Values from experiment

Al2O3 (sapphire, along a, 298 K) by measurement -> linear thermal expansion coefficient 4.3 10⁻⁶/K